Values from experiment

By experiment, one obtains for Al2O3 (R-3c, sapphire, 293 K) a shear modulus of 148.14 GPa.
Measurements on (PbS)1.18(TiS2)2 (polycrystal, G2, intralayer shear, from VT2 and density, textured polycrystal, in the basal plane) yield a shear modulus of 15.8 GPa.
Measurements on Ir (fcc, 293 K) yield a shear modulus of 210 GPa.
By experiment, one obtains for U (polycrystal, orthorhombic, zero-point value, 0 K) a shear modulus of 82.87 GPa.
Measurements on Cu (polycrystal, bulk reference material) yield a shear modulus of 45 GPa.
By experiment, one obtains for Ni (approximate, sample dependent) a shear modulus of 73 GPa.
By experiment, one obtains for TiAl a shear modulus of 66 GPa.
Measurements on Ru (hexagonal, 293 K) yield a shear modulus of 170 GPa.